Reported measurements

[experimental] K0.95Li0.05Ta0.48Nb0.52O3 (at 633 nm, tetragonal, effective r_c = r33 - (no/ne)^3 r13, low frequency, no bias, partly depoled, 298 K): Pockels coefficient = 78 pm/V